- SrO (298 K): heat capacity (measured) 10.762 cal/(mol K)
- Re2O7 (298 K): heat capacity (measured) 39.737 cal/(mol K)